What is the bandgap of Pd1.5Te2? It has none, as it is a metal.

NbTe4 has no bandgap: it is a metal.